V2O3 (C2/c, monoclinic I2/a) | experimental | magnetic order antiferromagnetic
Ni0.6Fe0.4 | experimental | magnetic order ferromagnetic
Co2SiO4 | experimental | magnetic order antiferromagnetic
CeCuGa3 (I4mm, polycrystal, BaNiSn3 type, incommensurate longitudinal spin density wave) | experimental | magnetic order antiferromagnetic
NiO (distorted NaCl type) | experimental | magnetic order antiferromagnetic
NaFeO2 (β, orthorhombic) | experimental | magnetic order antiferromagnetic
MnWO4 (P2/c, AF1 phase below 7.6 K) | experimental | magnetic order antiferromagnetic
Dy3Al5O12 | experimental | magnetic order antiferromagnetic